Reported measurements

- Ta2O5 (derived from valence band offset and gap, with Si, Ta2O5's edge is higher): size of the conduction band offset (experimental) 0.3 eV